Measured properties

Task: give the experimental result for NaBr (Fm-3m, rock salt, Hill average of single-crystal elastic constants, 298 K).
Answer: shear modulus 11.91 GPa

Task: give the experimental result for MgO (cubic).
Answer: shear modulus 130.3 GPa

Q: What shear modulus has been measured for C (diamond, natural diamond)?
A: 534 GPa.

Q: What shear modulus has been measured for FeO (polycrystal, wüstite, polycrystalline average, 298 K)?
A: 47 GPa.

Task: give the experimental result for Ti (α (hcp), shear on the {10-10} plane, along [11-20], 298 K).
Answer: shear modulus 34 GPa

Task: give the experimental result for MgSiO3 (Pbca, enstatite (orthorhombic pyroxene), isotropic average, 298 K).
Answer: shear modulus 75.7 GPa

Q: What shear modulus has been measured for Cu (polycrystal, cast block, average over directions)?
A: 46.9 GPa.

Task: give the experimental result for TlCl.
Answer: shear modulus 9.2 GPa

Q: What shear modulus has been measured for BaF2?
A: 25 GPa.

Task: give the experimental result for Al (fcc, torsion modulus about this axis, computed from single-crystal elastic constants, along [100]).
Answer: shear modulus 28.3 GPa

Q: What shear modulus has been measured for In (I4/mmm, tetragonal, In type)?
A: 3.68 GPa.

Q: What shear modulus has been measured for Al (0 K)?
A: 30.5 GPa.